| compound | gap (negative if inverted) [eV], experimental |
|---|---|
| HgTe (Γ6 below Γ8, inverted) | -0.3 |
| HgTe (estimated for 0 K, 0 K) | -0.3 |
| HgTe (0 K) | -0.3025 |
| Cd3As2 (I41cd, α, tetragonal, inverted gap, 77 K) | -0.09 |
| HgS | -0.15 |
| Sn (α, 85 K) | -0.42 |
| HgSe | -0.24 |
| Sn (alpha) | -0.413 |
| HgS (F-43m, zinc blende) | -0.2 |